{"formula": "CaZr1.30Ti1.70O7 (zirconolite)", "source": "measured", "monoclinic angle β [°]": 100.39}
{"formula": "K3In(PO4)2 (monoclinic, alternative cell, b and c interchanged)", "source": "measured", "monoclinic angle β [°]": 90.119}
{"formula": "Na5P3O10 (Phase I (high-temperature form))", "source": "measured", "monoclinic angle β [°]": 112}
{"formula": "Mn(NH4)2(PO3)4", "source": "measured", "monoclinic angle β [°]": 101.5}
{"formula": "Pr2(SO4)3(H2O)8", "source": "measured", "monoclinic angle β [°]": 102.98}
{"formula": "Mg2B2O5 (suanite)", "source": "measured", "monoclinic angle β [°]": 104.3}
{"formula": "HfMo2O8 (powder, monoclinic (β))", "source": "measured", "monoclinic angle β [°]": 122.37}
{"formula": "Na0.7V6O15 (bannermanite)", "source": "measured", "monoclinic angle β [°]": 109.29}
{"formula": "KFe3AlSi3O10(OH)2 (powder, biotite, possibly about 6% Al in octahedral sites)", "source": "measured", "monoclinic angle β [°]": 100.02}
{"formula": "Cu3Bi2S3I3", "source": "measured", "monoclinic angle β [°]": 110.57}
{"formula": "NiP2 (NiP2 type, monoclinic)", "source": "measured", "monoclinic angle β [°]": 126.25}
{"formula": "Bi2O3 (α (bismite), pseudo-orthorhombic cell, 298 K)", "source": "measured", "monoclinic angle β [°]": 90}
{"formula": "Ni3Sn4 (Ni3Sn4 type)", "source": "measured", "monoclinic angle β [°]": 103.61}
{"formula": "MnWO4 (huebnerite)", "source": "measured", "monoclinic angle β [°]": 90.88}
{"formula": "RuPS (arsenopyrite type, 298 K)", "source": "measured", "monoclinic angle β [°]": 111.1}
{"formula": "Cs2U3F14 (monoclinic)", "source": "measured", "monoclinic angle β [°]": 119.9}
{"formula": "Ca0.607Mg0.764Fe0.453Al0.273Ti0.081Cr0.036Si1.786O6 (augite)", "source": "measured", "monoclinic angle β [°]": 106.8}
{"formula": "Ca2SiO4 (larnite)", "source": "measured", "monoclinic angle β [°]": 94.55}
{"formula": "Ce2(SO4)3(H2O)5", "source": "measured", "monoclinic angle β [°]": 119.85}
{"formula": "KAl3Si3O10(OH)2 (powder, muscovite, natural sample, 293 K)", "source": "measured", "monoclinic angle β [°]": 95.784}
{"formula": "CaMgAsO4F (tilasite)", "source": "measured", "monoclinic angle β [°]": 121}
{"formula": "K3Na2InO4 (P21/n setting)", "source": "measured", "monoclinic angle β [°]": 91.02}
{"formula": "CaMnMn2Fe2(PO4)4(OH)2(H2O)8 (jahnsite-(CaMnMn))", "source": "measured", "monoclinic angle β [°]": 109.77}
{"formula": "WCl5", "source": "measured", "monoclinic angle β [°]": 95.5}